Measured properties

In the laboratory, Ag (fcc) shows a stacking-fault energy of 0.019 J/m².
In the laboratory, CdTe (intrinsic, average value) shows a stacking-fault energy of 0.01 J/m².
According to lab measurements, Cu0.94Ge0.06 (fcc) has a stacking-fault energy of 0.015 J/m².
According to lab measurements, ZnSe (F-43m, zincblende) has a stacking-fault energy of 0.013 J/m².
According to lab measurements, SiC (P63mc, 6H) has a stacking-fault energy of 0.0029 J/m².
In the laboratory, SiC (P63mc, 6H, intrinsic fault, crystal deformed at 1300 °C) shows a stacking-fault energy of 0.0029 J/m².
In the laboratory, Ni76Al24 (Pm-3m, L12, complex stacking fault (CSF) on {111}, from superdislocation dissociation) shows a stacking-fault energy of 0.206 J/m².
According to lab measurements, Pd (intrinsic fault) has a stacking-fault energy of 0.18 J/m².
According to lab measurements, Ag0.96Sn0.04 (intrinsic fault, 298 K) has a stacking-fault energy of 0.012 J/m².
According to lab measurements, Ni75Al25 (complex stacking fault, from dislocation dissociation width) has a stacking-fault energy of 0.236 J/m².
In the laboratory, Cd (hcp) shows a stacking-fault energy of 0.15 J/m².
In the laboratory, InAs (F-43m, zincblende) shows a stacking-fault energy of 0.03 J/m².
In the laboratory, Ge (Fd-3m, diamond cubic, extrinsic fault) shows a stacking-fault energy of 0.03 J/m².
According to lab measurements, Co (fcc) has a stacking-fault energy of 0.02 J/m².
According to lab measurements, Cu (approximate value) has a stacking-fault energy of 0.04 J/m².
In the laboratory, Al (Fm-3m, fcc) shows a stacking-fault energy of 0.15 J/m².
According to lab measurements, Au (Fm-3m, fcc) has a stacking-fault energy of 0.03 J/m².
According to lab measurements, Ni (Fm-3m, fcc, intrinsic) has a stacking-fault energy of 0.125 J/m².
In the laboratory, WC shows a stacking-fault energy of 0.2 J/m².
According to lab measurements, Ag has a stacking-fault energy of 0.017 J/m².
In the laboratory, CdTe shows a stacking-fault energy of 0.01 J/m².
According to lab measurements, Ag0.99In0.01 (intrinsic fault, 298 K) has a stacking-fault energy of 0.021 J/m².
In the laboratory, Al (intrinsic fault) shows a stacking-fault energy of 0.135 J/m².
In the laboratory, Ag0.975Al0.025 (intrinsic fault, 298 K) shows a stacking-fault energy of 0.022 J/m².
In the laboratory, Si shows a stacking-fault energy of 0.069 J/m².
According to lab measurements, CoSi2 ((001) face, [010](001) slip, 90 degree dislocation, anisotropic elasticity) has a stacking-fault energy of 0.194 J/m².
According to lab measurements, Ni (intrinsic fault) has a stacking-fault energy of 0.125 J/m².
In the laboratory, Al ((111) face, extrinsic fault) shows a stacking-fault energy of 0.18 J/m².
According to lab measurements, Ni78Al22 (Pm-3m, L12, complex stacking fault (CSF) on {111}, from superdislocation dissociation) has a stacking-fault energy of 0.235 J/m².
According to lab measurements, Pd (intrinsic stacking fault) has a stacking-fault energy of 0.18 J/m².
According to lab measurements, Al2O3 ((10-12) face, sapphire, fault vector 1/3<10-10>) has a stacking-fault energy of 0.25 J/m².
In the laboratory, Zn ((001) face, hcp, I1 type basal fault) shows a stacking-fault energy of 0.14 J/m².